Laboratory data

## WSi2 (298 K)
Experimental results
formation enthalpy: -22.2 kcal/mol

## CuSO4
Experimental results
formation enthalpy: -183 kcal/mol

## CoF2 (P42/mnm, rutile, 298 K)
Experimental results
formation enthalpy: -165.4 kcal/mol

## CaSO4 (anhydrite, insoluble)
Experimental results
formation enthalpy: -342.76 kcal/mol

## RbF (Fm-3m, NaCl type, 298 K)
Experimental results
formation enthalpy: -132.2 kcal/mol

## KHF2 (α, 298 K)
Experimental results
formation enthalpy: -221.72 kcal/mol

## Cs3TiBr6
Experimental results
formation enthalpy: -463.1 kcal/mol

## ThSi2
Experimental results
formation enthalpy: -39.9 kcal/mol

## Na2SiO3(H2O)5 (298 K)
Experimental results
formation enthalpy: -732.35 kcal/mol

## InAs (298 K)
Experimental results
formation enthalpy: -13.8 kcal/mol

## FeSe (amorphous)
Experimental results
formation enthalpy: -15.2 kcal/mol

## CdO (monteponite, 298 K)
Experimental results
formation enthalpy: -61.7 kcal/mol